## V74.9La0.1Si25 (Pm-3n, Cr3Si type, solid solution saturated at 800 C)
Experimental results
unit cell: a = 4.727 Å

## Ti30Mn51V19 (P63/mmc, C14 Laves)
Experimental results
unit cell: a = 4.85 Å, c = 7.945 Å

## PbB4O7
Experimental results
unit cell: a = 4.244 Å, b = 4.457 Å, c = 10.84 Å

## Rh5Ge3 (Rh5Ge3 type)
Experimental results
unit cell: a = 5.42 Å, b = 10.32 Å, c = 3.96 Å

## Fe3O4 (Fd-3m, magnetite, natural crystal)
Experimental results
unit cell: a = 8.397 Å

## Ba(Ca0.33Nb0.67)O3 (hexagonal ordered Ba(Sr0.33Ta0.67)O3 type)
Experimental results
unit cell: a = 5.92 Å, c = 7.25 Å

## K2MnF6 (J1_13 type)
Experimental results
unit cell: a = 5.71 Å, c = 4.65 Å

## LiMn2O4 (Fd-3m, spinel)
Experimental results
unit cell: a = 8.24 Å

## Co0.5LiGe1.5O4 (spinel)
Experimental results
unit cell: a = 8.204 Å

## Ba(Co0.5Mo0.5)O3 (perovskite)
Experimental results
unit cell: a = 4.043 Å

## LaAlO3 (perovskite, melt-synthesized, hexagonal axes)
Experimental results
unit cell: a = 5.364 Å, c = 13.129 Å

## GdSF (P4/nmm, PbFCl type)
Experimental results
unit cell: c = 6.81 Å

## K2ReCl6 (Fm-3m, K2PtCl6 type)
Experimental results
unit cell: a = 9.86 Å

## ScVO4 (I41/amd, powder, zircon, 300 K)
Experimental results
unit cell: a = 6.779 Å, c = 6.135 Å

## EuPdGe3 (I4mm, BaNiSi3 type)
Experimental results
unit cell: a = 4.446 Å, c = 10.153 Å

## UB4 (tetragonal)
Experimental results
unit cell: a = 7.07 Å, c = 3.97 Å